Values from experiment

Experiment gives Na0.7WO3 (cubic, Hill average of measured adiabatic single-crystal elastic constants, 436 K) a longitudinal speed of sound of 6.274 km/s. Experiment gives BN (F-43m, zinc blende, derived from elastic constants, along [100], 300 K) a longitudinal speed of sound of 15.4 km/s. Experiment gives Be (polycrystal, up to 1.5 wt% BeO impurity) a longitudinal speed of sound of 13.13 km/s. Experiments find that Pb2MoO5 (along Z) has a longitudinal speed of sound of 3.28 km/s. Experiment gives MgAl7O11.5 (Fd-3m, polycrystal, spinel, Hill average from single-crystal data) a longitudinal speed of sound of 9.93 km/s. Experiments find that ZrSiO4 (I41/amd, zircon, Hill average from single-crystal elastic constants, 298 K) has a longitudinal speed of sound of 8.935 km/s. Experiments find that Si3N4 (ceramic, hot-pressed, 298 K) has a longitudinal speed of sound of 11 km/s. Experiment gives (Y2O3)0.91(ThO2)0.09 (polycrystal, cubic, 298 K) a longitudinal speed of sound of 6.648 km/s.